Measurements on CoS2 (Pa-3, pyrite type) yield a Curie-Weiss temperature of 193 K.
By experiment, one obtains for Ce2Sn3 a Curie-Weiss temperature of -8 K.
Measurements on RbNiCl3 (P63/mmc, hexagonal) yield a Curie-Weiss temperature of -101 K.
By experiment, one obtains for PrCu2In (Fm-3m, L2_1 (Heusler)) a Curie-Weiss temperature of -35 K.